SrI2 (298 K) | lab-measured | formation enthalpy -567 kJ/mol
RuSi (298 K) | lab-measured | formation enthalpy -67 kJ/mol
FeP (298 K) | lab-measured | formation enthalpy -105.4 kJ/mol
KO2 (tetragonal) | lab-measured | formation enthalpy -284 kJ/mol
Pr(HSeO3)3(H2O)2 (powder, 298 K) | lab-measured | formation enthalpy -2823.6 kJ/mol
K2S (298 K) | lab-measured | formation enthalpy -420 kJ/mol
NbCl4 (orthorhombic, 298 K) | lab-measured | formation enthalpy -694.5 kJ/mol
MnAl | lab-measured | formation enthalpy -43.4 kJ/mol
InBr (Cmcm, 298 K) | lab-measured | formation enthalpy -175.3 kJ/mol
NiSe1.143 | lab-measured | formation enthalpy -79.7 kJ/mol
TaBr5 | lab-measured | formation enthalpy -606 kJ/mol
FeBr3 (298 K) | lab-measured | formation enthalpy -267.4 kJ/mol